Reported measurements

By experiment, one obtains for SrF2 (1s, relative to Fermi level, C 1s at 284.0 eV, for F) a core-level binding energy of 686 eV.